Experimental results

compound & method & unit cell \\
\hline
Sr (Im-3m, β, bcc, 820 to 1042 K) & experiment & a = 4.87 Å \\
ThAl(UO2)7(PO4)4O2(OH)5(H2O)15 (althupite, triclinic) & experiment & a = 13.5 Å, b = 18.57 Å, c = 10.95 Å \\
Ni4W (body-centred tetragonal cell) & experiment & a = 5.73 Å, c = 3.55 Å \\
LiGaBr3 & experiment & a = 8.01 Å, b = 10.49 Å, c = 6.54 Å \\
FeCl2 (R-3m, lawrencite) & experiment & a = 3.58 Å, c = 17.52 Å \\
GdBa2SbO6 (Fm-3m) & experiment & a = 8.49 Å \\
Ta0.904Mo0.096 (polycrystal, powder metallurgy wire, annealed at 2600 C) & experiment & a = 3.28 Å \\
HoMnO3 (P63cm, hexagonal) & experiment & a = 6.14 Å, c = 11.41 Å \\
K0.73Li0.27TaO3 (P4/mbm) & experiment & a = 12.6 Å, c = 3.94 Å \\
ZnFe2O4 (Fd-3m, film, cubic spinel, as-sputtered in 31 mTorr O2, nanocrystalline) & experiment & a = 8.45 Å \\
Cu0.025Mg0.975O (powder) & experiment & a = 4.21 Å \\
ZrCo2 (Fd-3m, MgCu2 type) & experiment & a = 6.93 Å \\
YPO4(H2O)2 (weinschenkite) & experiment & b = 15.15 Å, c = 6.29 Å \\
MnF2 (P42/mnm, rutile) & experiment & c = 3.28 Å \\
CsLa(SO4)2(H2O)4 & experiment & a = 6.75 Å, b = 19.09 Å, c = 8.9 Å \\
RbAl(NH2)4 (P4/n) & experiment & a = 7.41 Å, c = 5.39 Å \\
Ni2Mn1.372Fe0.02In0.608 (powder, 10M martensite, in mixture with 14M, derived from 2M cell, 298 K) & experiment & a = 4.38 Å, b = 5.65 Å, c = 21.59 Å \\
V0.25Fe0.75Ge4 (powder, pseudo-tetragonal, β-NiHg4-related, synthesized at 6 GPa, quenched, 298 K) & experiment & a = 11.03 Å, b = 10.82 Å, c = 5.51 Å \\
InFeZnO4 (R-3m, (1,1)-type) & experiment & a = 3.33 Å \\
K4Ni(NO2)6 & experiment & a = 10.51 Å \\
K3Gd(SO4)3 (powder, structure type 2, monoclinic) & experiment & a = 9.28 Å, b = 14.82 Å, c = 9.05 Å \\
Na2Ca2Al6Si9O30(H2O)8 (mesolite) & experiment & a = 18.44 Å, b = 56.62 Å, c = 6.55 Å \\
PrBa2Cu2.85Ni0.15O7 (ceramic, oxygen content 7-δ) & experiment & a = 3.9 Å, b = 3.92 Å, c = 11.67 Å \\
UGeS (tetragonal) & experiment & c = 8.32 Å \\
Nd2Ru3Ge5 (U2Co3Si5 type) & experiment & a = 9.9 Å, b = 12.43 Å, c = 5.82 Å \\
Ca4Si2O7F2 (cuspidine) & experiment & a = 7.53 Å, c = 10.83 Å \\
Sr2SnO4 (I4/mmm, K2MgF4 type) & experiment & a = 4.04 Å, c = 12.53 Å \\
Mn5(AsO3OH)2(AsO4)2(H2O)10 (geigerite) & experiment & a = 7.94 Å, b = 10.69 Å, c = 6.77 Å \\
Pr0.9Sr0.1Co0.2Fe0.8O3 (ceramic, orthorhombic perovskite, oxygen content 3-delta, 298 K) & experiment & a = 5.47 Å, b = 5.49 Å, c = 7.74 Å \\
CaCO3 (aragonite, Pmcn setting) & experiment & a = 4.96 Å \\
Cs2RhF6 (trigonal) & experiment & a = 6.2 Å, c = 5.01 Å \\
OsSb2 (loellingite) & experiment & b = 6.68 Å \\